Sr (at STP) | experimental | density 2.54 g/cm³
Cu2SiS3 (hexagonal (wurtzite), experimental, not X-ray) | experimental | density 3.81 g/cm³
Hf0.966Zr0.034TiO4 (high-temperature form, α-PbO2 type, X-ray density) | experimental | density 7.145 g/cm³
Mg6Fe2CO3(OH)16(H2O)4 (P63/mmc, sjögrenite, calculated from unit cell) | experimental | density 2.11 g/cm³
CuBr2 (298 K) | experimental | density 4.72 g/cm³
Na2VB3P2O12(OH)(H2O)2.92 (cubic, calculated from X-ray cell) | experimental | density 2.222 g/cm³
Y (hcp, 293 K) | experimental | density 4.48 g/cm³
Pb3O4 (red lead) | experimental | density 8.92 g/cm³
YB66 (Fm-3c, 300 K) | experimental | density 2.5687 g/cm³
Co2S3 (cubic crystals) | experimental | density 4.8 g/cm³
HfC (Fm-3m, NaCl type) | experimental | density 12.52 g/cm³
PbHgCu3BiSe5 (petrovicite, calculated from X-ray cell) | experimental | density 7.707 g/cm³
Mg0.75Fe0.25Al2O4 (Fd-3m, spinel) | experimental | density 3.826 g/cm³
CsBr (298 K) | experimental | density 4.46 g/cm³
Ba3Zn2Fe24O41 (P63/mmc, Z-type hexaferrite, X-ray density) | experimental | density 5.37 g/cm³
Fe (alpha) | experimental | density 7.874 g/cm³
Na12Mg7(SO4)13(H2O)15 (R-3, loeweite, X-ray density from cell) | experimental | density 2.36 g/cm³
ZrC (Fm-3m, rock salt, theoretical density) | experimental | density 6.59 g/cm³
TiC (cubic) | experimental | density 4.91 g/cm³
TiP0.95 (powder, hexagonal) | experimental | density 4.08 g/cm³
Fe (Fm-3m, γ, fcc (A1), 1189 K) | experimental | density 7.646 g/cm³
Ta2B (tetragonal, theoretical density) | experimental | density 15.21 g/cm³
MnTe2 | experimental | density 6.15 g/cm³
Pb9Sb8S21 (semseyite) | experimental | density 6.08 g/cm³